Experimental results

compound & method & magnetic order \\
\hline
GdNiIn (P-62m, ZrNiAl type) & experiment & ferromagnetic \\
Tb2Fe3Si5 (P4/mnc, Sc2Fe3Si5 type) & experiment & antiferromagnetic \\
PdCrO2 & experiment & antiferromagnetic \\
Bi0.5Ca0.5MnO3 & experiment & antiferromagnetic \\
Na2CoAlF7 (collinear) & experiment & antiferromagnetic \\
ErNi2B2C (coexisting with superconductivity) & experiment & antiferromagnetic \\
Mn1.9Cr0.1Sb (tetragonal, below transition to ferrimagnetic at 309 K) & experiment & antiferromagnetic \\
Bi0.5Sr0.4Pb0.1Fe0.5Cr0.25Nb0.25O3 (ceramic, double perovskite, pre-sintered twice at 1000 C) & experiment & ferromagnetic \\
Co2MnGe & experiment & ferromagnetic \\
LaTiO3 (orthorhombic perovskite, G-type) & experiment & antiferromagnetic \\
Mn4N0.5C0.5 (fcc) & experiment & ferrimagnetic \\
TbSr2Cu2.69Mo0.31O7 (Tb ordering, coexists with superconductivity) & experiment & antiferromagnetic \\